Reported measurements

Mg(OH)2 (brucite, 308 K) by measurement -> heat capacity 75.95 J/(mol K)
W (bcc, 293 K) by measurement -> heat capacity 25.4 J/(mol K)